compound & method & refractive index \\
\hline
FeO (at 589 nm, wüstite) & experiment & 2.32 \\